Experimental results

## AsSe4 (amorphous, at 1150 nm)
Experimental results
refractive index: 2.6

## TiO2 (Pbca, at 589 nm, brookite, greatest principal value)
Experimental results
refractive index: 2.7

## GaP (at 551 nm, at the band gap energy)
Experimental results
refractive index: 3.5

## Ti (at 10000 nm, bulk sample)
Experimental results
refractive index: 9

## RbNa3(MoO4)2(H2O)9 (along c)
Experimental results
refractive index: 1.6

## W (at 589 nm, 300 K)
Experimental results
refractive index: 3.5

## SnO2 (film, rf sputtered in pure Ar)
Experimental results
refractive index: 2.1

## K2MnV4O12 (P21/c, at 589 nm, ronneburgite, least principal value)
Experimental results
refractive index: 1.9